Reported measurements

Task: give the experimental result for Rb2LiYbCl6 (Fm-3m, elpasolite (cubic K2NaAlF6 type)).
Answer: unit cell a = 10.28 Å

Task: give the experimental result for Na12K68Ca41(Al162Si500O1344)(H2O)705 (Im-3m, paulingite, natural, Riggins, minor Ba).
Answer: unit cell a = 35.06 Å

Task: give the experimental result for NiSe2 (Pa-3, pyrite type).
Answer: unit cell a = 5.95 Å

Task: give the experimental result for EuCl3(H2O)6 (298 K).
Answer: unit cell b = 6.53 Å

Task: give the experimental result for BN (hexagonal, 293 K).
Answer: unit cell a = 2.51 Å, c = 6.69 Å

Q: What unit cell has been measured for Fe0.705Nb0.295 (P63/mmc, MgZn2 type, Fe-rich phase boundary)?
A: a = 4.83 Å.

Q: What unit cell has been measured for EuH2 (PbCl2 type, 298 K)?
A: a = 6.26 Å, b = 3.8 Å, c = 7.21 Å.

Q: What unit cell has been measured for Ti3Ga5 (P4/mbm, Al5Ti3 type)?
A: a = 11.17 Å, c = 3.99 Å.

Task: give the experimental result for YBa2Cu3O7 (orthorhombic).
Answer: unit cell a = 3.84 Å, b = 3.88 Å, c = 11.68 Å

Task: give the experimental result for FeS (P63/mmc, troilite, synthetic).
Answer: unit cell a = 5.96 Å, c = 11.74 Å

Task: give the experimental result for CuHoPbSe3 (orthorhombic).
Answer: unit cell c = 13.41 Å

Task: give the experimental result for Co2.981Cr0.019O4 (Fd-3m, spinel).
Answer: unit cell a = 8.07 Å